- Si (Fd-3m, A4): work function (measured) 4.31 eV
- Fe (γ, flagged relatively uncertain): work function (measured) 4.68 eV
- TaB: work function (measured) 2.89 eV
- NiO: work function (measured) 6.3 eV
- Re (polycrystal): work function (measured) 4.72 eV
- Pd2Si (approximate mid-value of reported values): work function (measured) 5.1 eV
- LaB6 (Richardson-Schottky fit, A = 73 A/cm2/K2): work function (measured) 2.64 eV
- Cs (average of reported values): work function (measured) 1.93 eV
- Pd (298 K): work function (measured) 4.96 eV
- Ge (Fd-3m, diamond, 293 K): work function (measured) 4.56 eV
- Mo ((111) face, bcc): work function (measured) 4.55 eV
- K (one particular crystal face): work function (measured) 2.4 eV
- LaB6 (thermionic cathode): work function (measured) 2.7 eV
- Zr: work function (measured) 3.73 eV
- MnO2 (β, pyrolytic, high vacuum after heat treatment): work function (measured) 5.38 eV
- CdTe (approximate value, p-type solar cell absorber): work function (measured) 5.5 eV